formula	piezoelectric coefficient d31 (experimental) [pC/N]
LiGaO2 (orthorhombic, point group mm2)	-2.5
BaTiO3 (ceramic, poled ceramic)	-78.4
Pb0.93La0.07Zr0.6Ti0.4O3 (ceramic)	-262
ZnO (hexagonal (6mm))	-5
PbZr0.57Ti0.43O3 (ceramic, sintered in oxygen, poled at 4 MV/m)	-60
NH4B5O8(H2O)4	-1.9